compound	diffusion coefficient (experimental) [cm²/s]
Ni (polycrystal, apparent, charging current 20 mA/cm2, for H, 298 K)	3.1e-10